Measured properties

- NaF (cubic): heat capacity (measured) 47.19 J/(mol K)